## ZnSb2O4 (P42/mbc, powder, 300 K)
Lab-measured results
unit cell: a = 8.5 Å, c = 5.92 Å

## RbClO3 (R3m)
Lab-measured results
unit cell: a = 6.09 Å, c = 8.17 Å